- BeF2 (α, quartz, 298 K): formation enthalpy (lab-measured) -245 kcal/mol
- PtBr2: formation enthalpy (lab-measured) -15 kcal/mol
- DyCl3 (β, 298 K): formation enthalpy (lab-measured) -238 kcal/mol
- NaHg4 (298 K): formation enthalpy (lab-measured) -21 kcal/mol
- AlBr3 (298 K): formation enthalpy (lab-measured) -126 kcal/mol
- USi3 (298 K): formation enthalpy (lab-measured) -32 kcal/mol
- Sb2O3 (298 K): formation enthalpy (lab-measured) -168 kcal/mol
- CaMoO4 (298 K): formation enthalpy (lab-measured) -372 kcal/mol
- Al2(SO4)3(H2O)6 (298 K): formation enthalpy (lab-measured) -1270 kcal/mol
- Ca(IO3)2 (298 K): formation enthalpy (lab-measured) -240 kcal/mol
- Nd2S3: formation enthalpy (lab-measured) -286 kcal/mol
- Mg3N2: formation enthalpy (lab-measured) -115 kcal/mol
- TeBr4: formation enthalpy (lab-measured) -48 kcal/mol
- NaHg2 (298 K): formation enthalpy (lab-measured) -18 kcal/mol
- Th3P4 (298 K): formation enthalpy (lab-measured) -273 kcal/mol
- Sb2S3 (black, 298 K): formation enthalpy (lab-measured) -40 kcal/mol
- CaS: formation enthalpy (lab-measured) -114 kcal/mol
- MgI2 (298 K): formation enthalpy (lab-measured) -88 kcal/mol
- MgF2 (298 K): formation enthalpy (lab-measured) -264 kcal/mol
- Zr5Si3 (298 K): formation enthalpy (lab-measured) -147 kcal/mol
- V2B3 (298 K): formation enthalpy (lab-measured) -82 kcal/mol
- HfSi (listed as formation energy, 298 K): formation enthalpy (lab-measured) -34 kcal/mol
- Ag2O (Pn-3m, Cu2O type, 298 K): formation enthalpy (lab-measured) -7.3 kcal/mol
- CaI2 (CdI2 type, 298 K): formation enthalpy (lab-measured) -128 kcal/mol
- BaSiF6 (298 K): formation enthalpy (lab-measured) -706 kcal/mol
- VN (298 K): formation enthalpy (lab-measured) -52 kcal/mol
- U4O9 (α, cubic, 298 K): formation enthalpy (lab-measured) -1080 kcal/mol
- Mn3(PO4)2 (precipitated, 298 K): formation enthalpy (lab-measured) -771 kcal/mol
- NH4NO2 (solid, 298 K): formation enthalpy (lab-measured) -61 kcal/mol
- Fe(OH)2 (amakinite): formation enthalpy (lab-measured) -136 kcal/mol
- KClO4 (298 K): formation enthalpy (lab-measured) -104 kcal/mol
- SrS (Fm-3m, NaCl type, 298 K): formation enthalpy (lab-measured) -108 kcal/mol